Measured properties

Al(OH)3 (at 589 nm, gibbsite (γ), least principal value) | measured | refractive index 1.567
GaAs (at 1150 nm, cubic) | measured | refractive index 3.43
FeCl2 (at 589 nm, only one index listed) | measured | refractive index 1.567
(CaSO4)2(H2O) (at 589 nm, bassanite, in the basal plane) | measured | refractive index 1.558
Bi (red light) | measured | refractive index 2.07
TiO2 (film, at 550 nm, dip-coated sol-gel film) | measured | refractive index 2.25
CaAl2Si2O8 (at 589 nm, anorthite, mean over optical directions) | measured | refractive index 1.582
KAl2(AlSi3O10)(OH)2 (at 440.8 nm, muscovite, fast ray, 48.68 um thick sheet) | measured | refractive index 1.603
As2Se3 (amorphous, film, at 1240 nm, as evaporated) | measured | refractive index 2.785
W (at 10300 nm, 298 K) | measured | refractive index 10.1
Na4P2O7(H2O)10 (at 589 nm, monoclinic, least principal value) | measured | refractive index 1.45
SiC (P63mc, 4H) | measured | refractive index 2.6